Laboratory data

Q: What density has been measured for Mg6Al2O9(H2O)13 (R-3m, meixnerite)?
A: 1900 kg/m³.

Task: give the experimental result for PuO2 (Fm-3m, CaF2 type, theoretical density, 298 K).
Answer: density 11460 kg/m³

Q: What density has been measured for Ir (fcc)?
A: 22550 kg/m³.

Task: give the experimental result for Ni0.49Fe0.51 (approximate composition, typical value).
Answer: density 8220 kg/m³

Q: What density has been measured for InI?
A: 5310 kg/m³.

Task: give the experimental result for ScOOH (Cmcm, orthorhombic).
Answer: density 3020 kg/m³

Task: give the experimental result for ZnV2O4 (Fd-3m).
Answer: density 5100 kg/m³

Task: give the experimental result for Si3N4 (amorphous, film, PECVD film, 102 nm thick).
Answer: density 2800 kg/m³